Experimental results

compound, source, resistivity [μΩ cm]
"Co (bulk, 293 K)", experimental, 7.7
LuGa3 (300 K), experimental, 11